Laboratory data

- Fe2Si2O6 (orthoferrosilite, 298 K): unit cell (lab-measured) a = 18.418 Å, b = 9.078 Å, c = 5.237 Å
- ZrO2 (baddeleyite): unit cell (lab-measured) a = 5.138 Å, b = 5.204 Å, c = 5.313 Å
- CaFe4O7: unit cell (lab-measured) a = 10.409 Å, b = 6.005 Å, c = 31.64 Å
- MnS (Fm-3m, α, quenched from 1150 C): unit cell (lab-measured) a = 5.226 Å